Measured properties

- ZnSe (F-43m, zincblende, typical moderately doped material, 300 K): electron mobility (lab-measured) 500 cm²/(V s)
- PbSe (Fm-3m, rock-salt, high-purity, 300 K): electron mobility (lab-measured) 1500 cm²/(V s)
- GaAs (film, high-purity epitaxial layer, 40 K): electron mobility (lab-measured) 335000 cm²/(V s)
- GaAs (film, 2.3e+14 carriers per cm³, LPE layer, 24 um thick, Hall, 300 K): electron mobility (lab-measured) 8690 cm²/(V s)
- CdGa2S4 (I-4, defect chalcopyrite, 298 K): electron mobility (lab-measured) 60 cm²/(V s)
- Ge (low-doping limit or highest achieved, 300 K): electron mobility (lab-measured) 3900 cm²/(V s)
- C (film, diamond, CVD diamond, 293 K): electron mobility (lab-measured) 1800 cm²/(V s)
- InP (film, 4e+15 carriers per cm³, n-type, compensated, CBE-grown with bisphosphinoethane, Hall, 77 K): electron mobility (lab-measured) 22000 cm²/(V s)
- PbTe (2.1e+19 carriers per cm³, n-type, Bi-doped, 0.53 at. %, Hall, 77 K): electron mobility (lab-measured) 2800 cm²/(V s)
- Mg2Si (2.6e+17 carriers per cm³, n-type, Hall, 298 K): electron mobility (lab-measured) 300 cm²/(V s)
- GaAs (semi-insulating, undoped, LEC-grown, 2.6e7 ohm cm, Hall, 300 K): electron mobility (lab-measured) 6915 cm²/(V s)
- ZnO (P63mc, 6.4e+15 carriers per cm³, wurtzite, hydrothermally grown, 298 K): electron mobility (lab-measured) 226 cm²/(V s)
- Bi1.04Cu1.05Se0.99Br0.01O (1.5e+16 carriers per cm³, n-type at this temperature, mixed conduction, Hall, 373 K): electron mobility (lab-measured) 2.45 cm²/(V s)
- InAs (film, 1.7e+16 carriers per cm³, epitaxial film about 20 um thick on GaAs (110), highest value reached): electron mobility (lab-measured) 17000 cm²/(V s)
- Ga2O3 (4.8e+17 carriers per cm³, β, optical mobility from plasma broadening, taking m*=0.28; n-type, unintentionally doped, along a): electron mobility (lab-measured) 24 cm²/(V s)
- GaN (film, 6.2e+16 carriers per cm³, HVPE layer on Si-doped GaN buffer, two-layer corrected, compensated, Hall, 300 K): electron mobility (lab-measured) 310 cm²/(V s)
- InP (9e+14 carriers per cm³, n-type, Fe-doped, partly compensated, LEC-grown, Hall, 77 K): electron mobility (lab-measured) 17944 cm²/(V s)
- ZnO (film, 1.5e+18 carriers per cm³, n-type, c-axis-oriented epitaxial film on sapphire, in the basal plane, Hall, 300 K): electron mobility (lab-measured) 25.6 cm²/(V s)
- Ga0.51In0.49P (doped n-type, majority carriers, 298 K): electron mobility (lab-measured) 1000 cm²/(V s)
- Al0.5Ga0.5As0.04Sb0.96 (film, 2e+16 carriers per cm³, Te-doped n-type, highest obtained, uncorrected for multiband conduction, Hall, 300 K): electron mobility (lab-measured) 1300 cm²/(V s)
- GaP (zincblende, drift, 300 K): electron mobility (lab-measured) 160 cm²/(V s)
- GaAs (6.2e+16 carriers per cm³, n-type, neutron transmutation doped, annealed at 800 C, Hall, 300 K): electron mobility (lab-measured) 4190 cm²/(V s)
- Si (high purity): electron mobility (lab-measured) 1500 cm²/(V s)
- C (P63/mmc, graphite, along c, 300 K): electron mobility (lab-measured) 100 cm²/(V s)